Reported measurements

composition, source, unit cell
Co(NH3)6I3 (cubic), measured, a = 10.89 Å
"K0.72V10O16 (hollandite type, monoclinic C2/m cell)", measured, "a = 14.67 Å, b = 2.889 Å, c = 10.93 Å"
CaIn0.5Ta0.5O3 (monoclinic perovskite), measured, "a = 3.97 Å, b = 3.96 Å, c = 3.97 Å"
"Pb10(AsO4)6Cl2 (apatite, monoclinic, unique axis c)", measured, "a = 10.189 Å, b = 20.372 Å, c = 7.456 Å"
"Pm2O3 (P-3m1, A-form (hexagonal))", measured, a = 3.81 Å
"NH4NO3 (IV (orthorhombic), phase stable -18 to 32 C)", measured, "a = 5.75 Å, b = 5.45 Å, c = 4.96 Å"
Cu3(NH4)2P8O24 (Cu3(NH4)2P8O24 type), measured, "a = 9.846 Å, b = 7.962 Å, c = 7.261 Å"
"Ar (Fm-3m, α, fcc, solid below -189.2 C)", measured, a = 5.311 Å